When ZnS (F-43m, zincblende, at 75 cm wavelength (about 400 MHz)) is measured, the static permittivity is 7.85.
Researchers measured ZrO2 (film, approximate value, 45 nm film by atomic layer deposition at 150 C) and found that its static permittivity is 23.
Researchers measured ZnO (P63mc, wurtzite, clamped, along c) and found that its static permittivity is 8.84.
Researchers measured (NH4)2BeF4 (at 100 kHz, along c, 123 K) and found that its static permittivity is 7.1.
When HfO2 (film, monoclinic, approximate) is measured, the static permittivity is 20.
Researchers measured Ca0.28Sm0.28Li0.15Nd0.15TiO3 (ceramic, at microwave frequency) and found that its static permittivity is 99.
Researchers measured CdS (hexagonal) and found that its static permittivity is 10.3.
When BaTiO3 (tetragonal, approximate, low field, along c, 298 K) is measured, the static permittivity is 160.
When Al2O3 (ceramic, 99.5% alumina, at 1 GHz) is measured, the static permittivity is 9.8.
Researchers measured Al2O3 (ceramic, at 1 MHz, substrate ceramic) and found that its static permittivity is 9.3.
Researchers measured GaAs (in-plane clamped (partially clamped) plate) and found that its static permittivity is 12.
Researchers measured Pb(Ti0.48Zr0.52)O3 (ceramic, poled, along poling axis, constant strain) and found that its static permittivity is 399.
When Ba3NiTa2O9 (ceramic, perovskite, microwave, 7 GHz) is measured, the static permittivity is 23.
Researchers measured La3Ga5.5Ta0.5O14 (Ca3Ga2Ge4O14 type, along c) and found that its static permittivity is 76.5.
Researchers measured CdSe (300 K) and found that its static permittivity is 10.
Researchers measured Pb(Zr0.54Ti0.46)O3 (ceramic, perovskite, poled ceramic, perpendicular to poling axis, constant stress, in the basal plane, 298 K) and found that its static permittivity is 990.
Researchers measured BN (at 10 kHz, 773 K) and found that its static permittivity is 4.5.
When NaNbO3 (along b, 298 K) is measured, the static permittivity is 76.
When RbBr is measured, the static permittivity is 5.
When Y2O3 (film, at 10 kHz, solution-processed, annealed at 400 C, 298 K) is measured, the static permittivity is 20.
When CsH2AsO4 (tetragonal, unclamped, along a) is measured, the static permittivity is 61.
When PbZr0.53Ti0.47O3 (film, perovskite, approximate, sol-gel film on platinized Si, made with 2.5-20 mole % excess PbO, fired at 750 C) is measured, the static permittivity is 2500.
When SiO2 (amorphous, fused silica, at 1 MHz, 293 K) is measured, the static permittivity is 3.75.
Researchers measured SrTiO3 (rounded value) and found that its static permittivity is 300.